Reported measurements

Pb0.5Ca0.5Li0.25Nb0.75O3 (ceramic, at 3.7 GHz) was studied experimentally, and its static permittivity equals 78.
ZnO (P63mc, wurtzite, constant strain, along c) was studied experimentally, and its static permittivity equals 8.84.
As measured, BaTiO3 (P4mm, tetragonal, at 1 kHz, along c, 296 K) is found to have a static permittivity of 140.
SrTiO3 (film, pulsed-laser-deposited film on TiN/Si, highest value) was studied experimentally, and its static permittivity equals 270.
Ba0.8Na0.4Nb2O6 (unclamped, along a) was studied experimentally, and its static permittivity equals 245.
Zn1.9Ti0.45Zr0.45Fe0.2O4 (β) was studied experimentally, and its static permittivity equals 33.
Al(OH)3 (alpha trihydrate) was studied experimentally, and its static permittivity equals 8.7.
NaClO3 (unclamped, at 1 kHz, 301 K) was studied experimentally, and its static permittivity equals 5.76.
LaAlO3 was studied experimentally, and its static permittivity equals 25.
As measured, SiC (F-43m, 3C, at 100 kHz to 1 MHz, 298 K) is found to have a static permittivity of 9.72.
Al2O3 (amorphous, film, anodic oxide film) was studied experimentally, and its static permittivity equals 9.8.
As measured, ZnO (constant stress (free), along polarisation direction, along c) is found to have a static permittivity of 11.
MoTe2 (2H, in the basal plane) was studied experimentally, and its static permittivity equals 22.3.
SiO2 (amorphous, at 100 MHz, 293 K) was studied experimentally, and its static permittivity equals 3.81.
BaTiO3 (constant stress, perpendicular to poling, along a) was studied experimentally, and its static permittivity equals 1600.
Be2SiO4 was studied experimentally, and its static permittivity equals 6.22.
As measured, C (Fd-3m, diamond, type I, at 1 kHz, 300 K) is found to have a static permittivity of 5.87.
BaTiO3 (tetragonal, clamped, along c) was studied experimentally, and its static permittivity equals 56.
As measured, Bi3NbO7 (ceramic, cubic fluorite, at microwave frequency) is found to have a static permittivity of 100.
As measured, LiNbO3 (trigonal (3m), clamped, in the basal plane) is found to have a static permittivity of 44.
TlCl (298 K) was studied experimentally, and its static permittivity equals 31.1.
As measured, LiTaO3 (unclamped (constant stress), along c, 298 K) is found to have a static permittivity of 45.
TlNO3 (at 400 MHz) was studied experimentally, and its static permittivity equals 16.5.
Mg3Pr4Al44O75 (ceramic, at microwave frequency) was studied experimentally, and its static permittivity equals 14.5.
Ta2O5 (film, approximate, in SiON/Ta2O5 gate stack) was studied experimentally, and its static permittivity equals 20.
As measured, LiNbO3 (R3c, constant stress, along c) is found to have a static permittivity of 29.
As measured, CaTiO3 (ceramic, at 1 MHz, 298 K) is found to have a static permittivity of 143.
Ta2O5 (film, reactively sputtered, undoped) was studied experimentally, and its static permittivity equals 29.1.
As measured, CaSO4(H2O)2 (tensor component 22, along b, 298 K) is found to have a static permittivity of 5.24.
CaCO3 (aragonite, at 400 MHz, along c) was studied experimentally, and its static permittivity equals 6.6.
Sm0.6Y0.4TiNbO6 (ceramic, microwave frequency) was studied experimentally, and its static permittivity equals 21.
SiO2 (quartz, long-wave electrical value, along c) was studied experimentally, and its static permittivity equals 4.65.